Some typical values of the energy gap are 0 eV for LaMo₆S₈ and 0 eV for Mo₃C₂.